Experimental results

Measurements on SiO2 (film) yield a refractive index of 1.4. Measurements on Fe5(PO4)3(OH)5 (Cmcm, at 589 nm, rockbridgeite, natural crystal, Rockbridge, least principal value) yield a refractive index of 1.9. Measurements on Ca(OH)2 (at 589 nm, hexagonal, greatest principal value) yield a refractive index of 1.6. By experiment, one obtains for CaMg(CO3)2 (at 589 nm, dolomite, natural crystal, in the basal plane, 290 K) a refractive index of 1.7. By experiment, one obtains for Na2B4O7 (amorphous, at 589 nm, fused borax glass) a refractive index of 1.5. Measurements on Ca3Al2(SiO4)3 (at 589 nm, grossularite) yield a refractive index of 1.7. By experiment, one obtains for BaMnF4 (at 589.3 nm, along c) a refractive index of 1.5. By experiment, one obtains for SnO2 (at 589 nm, cassiterite, mean of principal indices) a refractive index of 2. Measurements on MnSO4(H2O)5 (P-1, at 589 nm, middle principal value) yield a refractive index of 1.5. Measurements on P (at 589 nm, biaxial form, middle principal value) yield a refractive index of 3.2. Measurements on AgBr (at 589 nm, bromyrite, cubic) yield a refractive index of 2.2. By experiment, one obtains for As40S30Se30 (amorphous, film, at 632.8 nm, after light exposure, film under 100 nm thick) a refractive index of 2.9.